{"formula": "MgAl2O4 (Fd-3m, spinel, 298 K)", "source": "lab-measured", "standard entropy [J/(mol K)]": 80.63}
{"formula": "SiO2 (low quartz (α-quartz), 298 K)", "source": "lab-measured", "standard entropy [J/(mol K)]": 41.5}
{"formula": "As2S3 (amorphous, 298.15 K)", "source": "lab-measured", "standard entropy [J/(mol K)]": 200}
{"formula": "TiO2 (298 K)", "source": "lab-measured", "standard entropy [J/(mol K)]": 50.33}
{"formula": "HfC (298 K)", "source": "lab-measured", "standard entropy [J/(mol K)]": 41.21}
{"formula": "Mg (298 K)", "source": "lab-measured", "standard entropy [J/(mol K)]": 32}
{"formula": "Re (P63/mmc, hcp, 298 K)", "source": "lab-measured", "standard entropy [J/(mol K)]": 36.482}
{"formula": "NiO (298 K)", "source": "lab-measured", "standard entropy [J/(mol K)]": 38.58}
{"formula": "CrN (carlsbergite, 298.15 K)", "source": "lab-measured", "standard entropy [J/(mol K)]": 36.8}
{"formula": "MgAl2O4 (cubic)", "source": "lab-measured", "standard entropy [J/(mol K)]": 81}
{"formula": "AgSbSe2 (298 K)", "source": "lab-measured", "standard entropy [J/(mol K)]": 177.2}
{"formula": "SrCO3 (298 K)", "source": "lab-measured", "standard entropy [J/(mol K)]": 97.07}
{"formula": "KNO3 (298.15 K)", "source": "lab-measured", "standard entropy [J/(mol K)]": 133.05}
{"formula": "Pt (298.15 K)", "source": "lab-measured", "standard entropy [J/(mol K)]": 41.53}
{"formula": "Co(OH)2 (pink precipitate, 298 K)", "source": "lab-measured", "standard entropy [J/(mol K)]": 79}
{"formula": "CaAl2Si2O8 (anorthite, 298 K)", "source": "lab-measured", "standard entropy [J/(mol K)]": 202.5}
{"formula": "Ca2P2O7 (β, 298 K)", "source": "lab-measured", "standard entropy [J/(mol K)]": 189.33}
{"formula": "In (298.15 K)", "source": "lab-measured", "standard entropy [J/(mol K)]": 57.82}
{"formula": "H3BO3 (P-1, sassolite, 298 K)", "source": "lab-measured", "standard entropy [J/(mol K)]": 88.74}
{"formula": "P4O10 (hexagonal, 298 K)", "source": "lab-measured", "standard entropy [J/(mol K)]": 231}
{"formula": "PuSe (298 K)", "source": "lab-measured", "standard entropy [J/(mol K)]": 92.1}
{"formula": "Na2S (298 K)", "source": "lab-measured", "standard entropy [J/(mol K)]": 97.1}
{"formula": "SiS2 (298 K)", "source": "lab-measured", "standard entropy [J/(mol K)]": 80.33}
{"formula": "HIO3", "source": "lab-measured", "standard entropy [J/(mol K)]": 118}